| Compound | Bandgap (eV) |
|---|---|
| lutetium vanadate (LuVO4) | 3.8 |
| Al2Lu | 0 |